Experimental results

formula, source, Néel temperature [K]
EuAl4, lab-measured, 15
TiCl2 (approximate), lab-measured, 100
"CoO (Fm-3m, CoO(II), NaCl structure, defective form, half of cation and anion sites vacant)", lab-measured, 270
Dy (paramagnetic to helimagnetic transition), lab-measured, 180